Reported measurements

[experimental] KOH(H2O) (298.15 K): standard entropy = 28 cal/(mol K)
[experimental] Mg3Sb2 (298 K): standard entropy = 32.65 cal/(mol K)